Laboratory data

When (NH4)2CrO4 is measured, the monoclinic angle β is 115.2 °.